Measurements on MgAl2O4 (for O, 1705 to 2013 K) yield an activation energy of diffusion of 439 kJ/mol.
Measurements on ZrC0.95 (Fm-3m, rock-salt, for Zr) yield an activation energy of diffusion of 720 kJ/mol.
Measurements on Th0.94U0.06O2 (99.5% dense, irradiated to 1e24 fission/m3, for Cs, 1473 to 1773 K) yield an activation energy of diffusion of 463 kJ/mol.
By experiment, one obtains for Fe (γ, for B) an activation energy of diffusion of 86 kJ/mol.
By experiment, one obtains for TaNi3 (chemical interdiffusion in the compound, for Ni, 1423 to 1573 K) an activation energy of diffusion of 134 kJ/mol.
Measurements on W (polycrystal, for C, 2073 to 3073 K) yield an activation energy of diffusion of 169 kJ/mol.
By experiment, one obtains for Pt (fcc, for H) an activation energy of diffusion of 25 kJ/mol.
By experiment, one obtains for Ca0.15Zr0.85O1.85 (low-temperature regime below 1400 C, includes defect association, for O) an activation energy of diffusion of 146 kJ/mol.
By experiment, one obtains for Co0.499Ni0.501 (chemical interdiffusion, for Ni, 1153 to 1573 K) an activation energy of diffusion of 273 kJ/mol.
By experiment, one obtains for V (low hydrogen concentration, for H, 148 to 573 K) an activation energy of diffusion of 4.3 kJ/mol.
By experiment, one obtains for Se (for Zn, 490 K) an activation energy of diffusion of 28 kJ/mol.
Measurements on Al0.236Fe0.764 (polycrystal, for Fe) yield an activation energy of diffusion of 262 kJ/mol.
Measurements on Ni0.95Sn0.05 (polycrystal, chemical interdiffusion, for Sn, 1223 to 1473 K) yield an activation energy of diffusion of 253 kJ/mol.
By experiment, one obtains for Be (polycrystal, for Co, 1253 to 1493 K) an activation energy of diffusion of 287 kJ/mol.
Measurements on Zr (Im-3m, polycrystal, β, for V, 1143 to 1473 K) yield an activation energy of diffusion of 192 kJ/mol.
Measurements on Ti (β, for H, 883 to 1473 K) yield an activation energy of diffusion of 28 kJ/mol.
By experiment, one obtains for ZnO (approximate value, for O) an activation energy of diffusion of 571 kJ/mol.
Measurements on Ni (fcc, approximate value, for Ni) yield an activation energy of diffusion of 280 kJ/mol.
Measurements on Fe (Fm-3m, γ, for H) yield an activation energy of diffusion of 42 kJ/mol.
Measurements on Fe (polycrystal, for Fe, 1073 to 1573 K) yield an activation energy of diffusion of 237 kJ/mol.
Measurements on ZrSiO4 (I41/amd, zircon, wet conditions, oxygen transported as water, for O) yield an activation energy of diffusion of 210 kJ/mol.
Measurements on Cd (for Cd, along c, 420 to 600 K) yield an activation energy of diffusion of 78 kJ/mol.
By experiment, one obtains for Al (for Zr, 828 to 913 K) an activation energy of diffusion of 218 kJ/mol.
Measurements on SiO2 (for H2, 473 K) yield an activation energy of diffusion of 43 kJ/mol.